formula, source, reflectance [%]
"Fe (at 253.7 nm, electrolytic iron, cold rolled and thermally etched, in vacuum, 1172 K)", lab-measured, 43.9
"CoS2 (Pa-3, at 400 nm, cattierite, natural mineral, minor Ni and Fe)", lab-measured, 35.8